Reported measurements

When OsW (P42/mnm, D8_b) is measured, the superconducting temperature is 4.4 K.